Laboratory data

By experiment, one obtains for LiCoO2 (P63mc, O2) a unit cell of a = 2.806 Å, c = 9.52 Å.

Measurements on BaHI (P4/nmm, PbFCl type) yield a unit cell of a = 4.828 Å, c = 7.867 Å.

By experiment, one obtains for Zr0.91Sn0.09TiO4 (ceramic, ordered (low-temperature form), slow cooled, cation-ordered) a unit cell of a = 4.8 Å, b = 5.4 Å, c = 5.04 Å.

By experiment, one obtains for CdS (P63mc, wurtzite, 298 K) a unit cell of a = 4.135 Å, c = 6.712 Å.